Measured properties

formula	refractive index (experimental)
Ca(OH)2 (at 589 nm, hexagonal, least principal value)	1.543
K2Ce(NO3)5(H2O)2 (at 1050 nm, greatest principal value)	1.5519
Na16(Si4O6(OH)5)2(Si8O15(OH)6)(OH)10(H2O)28 (C2, at 589 nm, revdite, natural, Khibiny, least principal value)	1.46
Ca6Si6O17(OH)2 (at 589 nm, xonotlite, greatest principal value)	1.592
Ca2Zr(SiO3)4 (at 589 nm, greatest principal value)	1.658
Be3Al2Si6O18 (at 589 nm, beryl, minimum alkali content, along c)	1.564
LaBr3 (Ce-doped)	2.05
ThO2 (at 589.3 nm)	2.07
K2Li2Fe(CN)6(H2O)3 (at 671 nm, middle principal value)	1.5947
K2UO2(SO4)2(H2O)2 (at 580 nm, greatest principal value)	1.57
SiO2 (at 546.1 nm, in the basal plane, 300 K)	1.546
MgF2 (at 2000 nm)	1.371